Experimental results

## Ag (Fm-3m, fcc, 298 K)
Experimental results
elastic constant C44: 46.1 GPa

## ZnO (P63mc, wurtzite)
Experimental results
elastic constant C44: 44.3 GPa

## Cu
Experimental results
elastic constant C44: 81.8 GPa

## Mg (hexagonal close-packed, shear modulus in the glide system, 1/s44)
Experimental results
elastic constant C44: 16.67 GPa

## Bi
Experimental results
elastic constant C44: 10.8 GPa

## V3Ge (Pm-3n, A15, 77 K)
Experimental results
elastic constant C44: 70.66 GPa

## SiC (F-43m, 3C)
Experimental results
elastic constant C44: 251 GPa

## RbCl (150 K)
Experimental results
elastic constant C44: 4.88 GPa

## KAl(SeO4)2(H2O)12 (alum)
Experimental results
elastic constant C44: 7.75 GPa

## UO2 (cubic, 298 K)
Experimental results
elastic constant C44: 64.1 GPa

## MgO
Experimental results
elastic constant C44: 151.4 GPa

## P (black)
Experimental results
elastic constant C44: 15.6 GPa

## TlBr (cubic, 150 K)
Experimental results
elastic constant C44: 8.98 GPa

## CaCO3 (R-3c, calcite, 348 K)
Experimental results
elastic constant C44: 32.1 GPa

## CeB6 (200 K)
Experimental results
elastic constant C44: 81 GPa

## Si (line source at 45 deg)
Experimental results
elastic constant C44: 84.2 GPa